By experiment, one obtains for RuTi (Pm-3m, B2) a superconducting temperature of 1.1 K.
Measurements on Ga (film, deposited on cold substrate) yield a superconducting temperature of 8.4 K.